Measured properties

- SiO2 (amorphous, quartz glass, glass fibre, purity at least 99.9%, 293 K): linear thermal expansion coefficient (measured) 0.54 10⁻⁶/K
- Mg (along a, 293 K): linear thermal expansion coefficient (measured) 25 10⁻⁶/K
- CuBr (F-43m, zincblende, 298 K): linear thermal expansion coefficient (measured) 19 10⁻⁶/K
- RbHSO4 (along c, 200 K): linear thermal expansion coefficient (measured) 49 10⁻⁶/K
- Tl3AsSe3 (along c): linear thermal expansion coefficient (measured) 18 10⁻⁶/K
- SiC: linear thermal expansion coefficient (measured) 5.1 10⁻⁶/K
- Zn (hexagonal, in the basal plane, 298 K): linear thermal expansion coefficient (measured) 14 10⁻⁶/K
- SrF2: linear thermal expansion coefficient (measured) 18 10⁻⁶/K
- HfMo2O8 (powder, monoclinic (β), along c): linear thermal expansion coefficient (measured) 11 10⁻⁶/K
- NaAlSi3O8 (albite, along perpendicular to (010)): linear thermal expansion coefficient (measured) 4 10⁻⁶/K
- LaNbO4 (298 to 777 K): linear thermal expansion coefficient (measured) 14 10⁻⁶/K
- Si (4 K): linear thermal expansion coefficient (measured) 6e-05 10⁻⁶/K
- Zn (polycrystal, hot-rolled, across the rolling grain, 298 K): linear thermal expansion coefficient (measured) 23 10⁻⁶/K
- Mo5Si3 (I4/mcm, powder, W5Si3 type, along a, 293 to 773 K): linear thermal expansion coefficient (measured) 6.4 10⁻⁶/K
- Pu (P21/m, α, mean linear coefficient, 298 K): linear thermal expansion coefficient (measured) 51 10⁻⁶/K
- C (graphite, highly oriented plate from Kapton, 3000 C, along c): linear thermal expansion coefficient (measured) 27 10⁻⁶/K